Laboratory data

By experiment, one obtains for Ce a density of 6.668 g/cm³. Measurements on Ta2O5 (α, tetragonal) yield a density of 8.37 g/cm³. Measurements on ZrSiO4 (zircon, specific gravity, undissociated alpha form) yield a density of 4.7 g/cm³. Measurements on NaAl3(PO4)2(OH)4 (brazilianite, monoclinic) yield a density of 2.98 g/cm³. By experiment, one obtains for BeAl2O4 (chrysoberyl) a density of 3.73 g/cm³. Measurements on BaSO4 (Pnma, baryte, specific gravity of mineral) yield a density of 4.5 g/cm³. By experiment, one obtains for Cs2ZnCl4 a density of 3.329 g/cm³. By experiment, one obtains for PbCO3 (Pnma, cerussite, specific gravity of mineral) a density of 6.55 g/cm³. By experiment, one obtains for CuBiS2 (Pnma, emplectite, calculated from X-ray cell) a density of 6.429 g/cm³. Measurements on PdS2 (phase prepared at 63 kbar, 1450 C) yield a density of 4.92 g/cm³. Measurements on GeSeTe (β, after shock compression) yield a density of 5.2 g/cm³. By experiment, one obtains for BaFe12O19 (M-type hexagonal ferrite) a density of 5.29 g/cm³. Measurements on Si3N4 (ceramic, hot-pressed, zero porosity) yield a density of 3.2 g/cm³. Measurements on XeF6 (II (orthorhombic)) yield a density of 3.71 g/cm³. Measurements on Hf2Be21 yield a density of 4.26 g/cm³. Measurements on Fe3Si (Im-3m, W type) yield a density of 7.08 g/cm³.